Measured properties

| composition | saturation magnetisation [T], experimental |
|---|---|
| Ni0.774Cr0.042Fe0.184 | 0.804 |
| Co (approximate value, 298 K) | 1.76 |
| Ba2Ni2Fe12O22 (Y-type hexagonal ferrite, 293 K) | 0.16 |
| Ni3Mn (atomically ordered, absolute saturation, 0 K) | 1.09 |